Measured properties

compound	superconducting temperature (measured) [K]
Co0.1Zr0.9	3.9